{"formula": "CaI2", "source": "measured", "heat of fusion [kJ/mol]": 42}
{"formula": "Co (γ)", "source": "measured", "heat of fusion [kJ/mol]": 15.23}
{"formula": "Re", "source": "measured", "heat of fusion [kJ/mol]": 34}
{"formula": "SrCl2", "source": "measured", "heat of fusion [kJ/mol]": 17.15}
{"formula": "CdBr2", "source": "measured", "heat of fusion [kJ/mol]": 35.3}
{"formula": "YbI2", "source": "measured", "heat of fusion [kJ/mol]": 27}
{"formula": "Mn3O4", "source": "measured", "heat of fusion [kJ/mol]": 127.7}
{"formula": "Tl", "source": "measured", "heat of fusion [kJ/mol]": 4.14}
{"formula": "KSCN", "source": "measured", "heat of fusion [kJ/mol]": 12.8}
{"formula": "Fe (Im-3m, bcc)", "source": "measured", "heat of fusion [kJ/mol]": 13.8}
{"formula": "Na2B4O7", "source": "measured", "heat of fusion [kJ/mol]": 81}
{"formula": "B10H14", "source": "measured", "heat of fusion [kJ/mol]": 21.97}